Measured properties

formula, source, isomer shift [mm/s]
"IrO2 (193Ir 73 keV line, against 193Os/Os source, for Ir, 4.2 K)", measured, -1.2
"Ru(NH3)6Cl2 (relative to ruthenium metal, for Ru)", measured, -0.72
"KIO4 (127I, relative to I in ZnTe, for I, 4.2 K)", measured, 0.7
"MgSb2O6 (relative to BaSnO3 source, for Sb, 4.2 K)", measured, 0.15
"Al2Te3O9 (against Cu-matrix source at 80 K, for Te, 80 K)", measured, 0.71
"FeCl2(H2O)4 (relative to alpha-Fe, for Fe, 298 K)", measured, 1.2
"ErCl3(H2O)6 (164Er 91.40 keV, against 164Ho in HoAl2 source at about 35 K, for Er, 4.2 K)", measured, 0.33
"EuAg2Si2 (relative to 151Sm2O3 source, for Eu)", measured, -11
"NbH0.40 (β, orthorhombic, relative to α-Fe; dilute Fe probe in hydride component of Nb-Fe-H alloy, for Fe, 298 K)", measured, 0.19
"Fe0.93O (wüstite, relative to alpha-Fe; component with 0.46 mm/s splitting, for Fe, 298 K)", measured, 0.91
"Co1.10Fe1.82Sb0.06O4 (spinel, relative to BaSn(Sb)O3 at 100 K, for Sb, 100 K)", measured, -0.6
"Fe3O4 (spinel, averaged Fe2+ and Fe3+ on B sites, relative to hydrated sodium nitroprusside, for Fe, 300 K)", measured, 1.1
"Fe2O3 (γ (maghemite), A-site Fe3+, relative to metallic Fe at room temperature, for Fe, 298 K)", measured, 0.25
"Ca2AlFeO5 (powder, brownmillerite, against metallic iron, magnetic site 2 (smaller field), for Fe, 298 K)", measured, 0.13
"Fe2(Fe(CN)6) (low-spin Fe(II) site, relative to Fe metal, for Fe, 77 K)", measured, -0.09
"FeSO4(H2O) (szomolnokite, relative to metallic iron; mineral in coal, for Fe, 298 K)", measured, 1.3